Experimental results

Measurements on Fe2.67O4 (powder, maghemite, relative to alpha-Fe, octahedral B site, for Fe, 20 K) yield an isomer shift of 0.435 mm/s.

Measurements on Pd (dilute 181Ta impurity in host metal (181W source), relative to Ta metal absorber, for Ta, 298 K) yield an isomer shift of -27.55 mm/s.

By experiment, one obtains for Yb (relative to TmAl2 source, 170Yb, for Yb) an isomer shift of -0.08 mm/s.

Measurements on YCoO3 (against K4Fe(CN)6·3H2O, for Fe, 78 K) yield an isomer shift of 0.7 mm/s.